Measured properties

PbBr2 (for Br, 333 to 603 K) | experimental | vacancy migration energy 0.29 eV
NaCl (doped crystals, extrinsic range, for Na) | experimental | vacancy migration energy 0.75 eV
KBr (anion vacancy, for Br) | experimental | vacancy migration energy 0.9 eV
Cd (P63/mmc, hcp, deduced from annealing stage III after irradiation) | experimental | vacancy migration energy 0.38 eV
NiO (cation vacancy activation energy, for Ni) | experimental | vacancy migration energy 1.5 eV
Cd (P63/mmc, hcp) | experimental | vacancy migration energy 0.38 eV
BaF2 (free vacancy, for F) | experimental | vacancy migration energy 0.59 eV
Si (diamond, monovacancy, for Si) | experimental | vacancy migration energy 0.33 eV
Al2O3 (for O) | experimental | vacancy migration energy 3.6 eV
MgO (activation energy of Mg vacancy diffusivity, for Mg) | experimental | vacancy migration energy 2.3 eV
KCl (anion vacancy, for Cl) | experimental | vacancy migration energy 0.9 eV
MgO (doped with trivalent Fe or Sc, extrinsic, for Mg) | experimental | vacancy migration energy 2.3 eV
Si (one of three charge states, unassigned, for Si) | experimental | vacancy migration energy 0.32 eV
KCl (for Cl) | experimental | vacancy migration energy 0.95 eV
CdTe (singly charged vacancy, for Cd) | experimental | vacancy migration energy 0.8 eV
GaAs (activation energy for diffusion of grown-in group III vacancies, epilayers on GaAs, for Ga, 1073 to 1273 K) | experimental | vacancy migration energy 3.4 eV